{"formula": "K2CrO4 (Pnma, orthorhombic, 298.15 K)", "source": "measured", "heat capacity [J/(mol K)]": 146}
{"formula": "Ca3(AsO4)2 (298.15 K)", "source": "measured", "heat capacity [J/(mol K)]": 250}
{"formula": "Rb (293 K)", "source": "measured", "heat capacity [J/(mol K)]": 32}
{"formula": "C (diamond, type IIa, 300 K)", "source": "measured", "heat capacity [J/(mol K)]": 6.1}